Measured properties

Experiments find that Pd (polycrystal) has a Young's modulus of 121.5 GPa.
Experiment gives Ni60Nb40 (amorphous) a Young's modulus of 125 GPa.